Measured properties

composition & method & thermal conductivity [W/(m K)] \\
\hline
ThO2 (ceramic, 0% porosity, 1073 K) & experiment & 3.3 \\
Y3Al5O12 (garnet, Er-doped) & experiment & 11 \\
Bi2Te3 (film, 0.3 at% Ni-doped, electrodeposited, fine-grained) & experiment & 0.8 \\
Pt (298 K) & experiment & 72 \\
Al2O3 (polycrystal, 98% dense, 1850 K) & experiment & 5.6 \\
Si (high-resistivity float-zone) & experiment & 159 \\
NbCoSb (F-43m, polycrystal, half-Heusler, total, hot pressed at 1000 C, 298 K) & experiment & 7 \\
Si3N4 (ceramic, hot pressed, 1573 K) & experiment & 15 \\
ThN (zone-melted, high density, 376.4 K) & experiment & 49 \\
Au (Fm-3m, fcc, 293 K) & experiment & 310 \\
C (diamond, type IIa, 273 K) & experiment & 2650 \\
Ta (superconducting state, typical, depends on purity, 1 K) & experiment & 10 \\